Values from experiment

By experiment, one obtains for Au a mean surface energy of 1.6 J/m². By experiment, one obtains for Au (in ultra high vacuum or helium) a mean surface energy of 1.37 J/m². By experiment, one obtains for MgO (powder, surface free energy, from surface enthalpy and entropy) a mean surface energy of 0.957 J/m². Measurements on Fe2O3 (maghemite, surface enthalpy) yield a mean surface energy of 0.6 J/m². Measurements on Sn (extrapolated to the melting point, 505 K) yield a mean surface energy of 0.68 J/m². By experiment, one obtains for MgO (NaCl structure, surface enthalpy) a mean surface energy of 1.15 J/m². By experiment, one obtains for Cu (solid-vapour surface free energy, 1273 K) a mean surface energy of 1.65 J/m². By experiment, one obtains for Cu (solid-vapour, average over orientations, 1273 K) a mean surface energy of 1.65 J/m². Measurements on K (bcc) yield a mean surface energy of 0.149 J/m². By experiment, one obtains for Au (923 to 1123 K) a mean surface energy of 1.55 J/m². Measurements on Al (polycrystal) yield a mean surface energy of 1.08 J/m². Measurements on Au (mean of three measurements, 923 to 1293 K) yield a mean surface energy of 1.51 J/m². Measurements on Al2O3 (corundum, surface enthalpy) yield a mean surface energy of 2.64 J/m². By experiment, one obtains for Au a mean surface energy of 1.35 J/m². By experiment, one obtains for Sn (at the melting point) a mean surface energy of 0.685 J/m². By experiment, one obtains for Ag (in vacuum or inert atmosphere, 1023 K) a mean surface energy of 1.14 J/m². By experiment, one obtains for Al2O3 (average over faces, 2123 K) a mean surface energy of 0.905 J/m². By experiment, one obtains for CaCO3 (powder, filler surface in air, sum of dispersion and polar components) a mean surface energy of 0.2079 J/m². By experiment, one obtains for Al2O3 (ceramic, Sn auxiliary liquid, 1473 K) a mean surface energy of 1.04 J/m². Measurements on Au (1240 K) yield a mean surface energy of 1.41 J/m². Measurements on Ni yield a mean surface energy of 2.3 J/m². Measurements on Sn (453 to 495 K) yield a mean surface energy of 0.673 J/m². By experiment, one obtains for Cu (fcc, best value, extrapolated to 0 K, 0 K) a mean surface energy of 1.79 J/m². By experiment, one obtains for Ag (1223 K) a mean surface energy of 1.1 J/m².